Researchers measured HgTe (F-43m, zincblende, 77 K) and found that its static permittivity is 21.
When Yb2Ba(Cu0.5Ni0.5)O5 (ceramic, microwave frequency) is measured, the static permittivity is 8.5.
Researchers measured Ba0.4Na0.2NbO3 (orthorhombic mm2, constant stress, along b) and found that its static permittivity is 242.
When SiO2 (quartz, at 1 THz, in the basal plane) is measured, the static permittivity is 4.45.
Researchers measured ZnS (unclamped, component 11, at 10 kHz, 298 K) and found that its static permittivity is 8.37.
When TiO2 (P42/mnm, rutile, at 10 GHz) is measured, the static permittivity is 100.
Researchers measured Na2CO3 (powder, at 63 MHz, powder value converted to compact solid, 291 K) and found that its static permittivity is 8.44.
When ZnO (hexagonal 6mm, clamped (constant strain), along c) is measured, the static permittivity is 8.8.